As measured, CsPbCl3 (100 kHz to 1 MHz, 300 K) is found to have a static permittivity of 14.37.
Ba(BrO3)2(H2O) (powder, at 63 MHz, powder value converted to compact solid, 291 K) was studied experimentally, and its static permittivity equals 8.
Ba5SrTa4TiO18 (ceramic, at microwave frequency) was studied experimentally, and its static permittivity equals 33.2.
As measured, Hf0.20Sn0.05Ti0.75O2 (film) is found to have a static permittivity of 58.
As measured, Cr2O3 (microwave frequency) is found to have a static permittivity of 10.3.
AlN (ceramic, hot-pressed, at 10 MHz, 298 K) was studied experimentally, and its static permittivity equals 8.5.
As measured, Ge (78 K) is found to have a static permittivity of 16.
MgWO4 (tensor component 22, 5 to 500 kHz, along x2 axis, 298 K) was studied experimentally, and its static permittivity equals 18.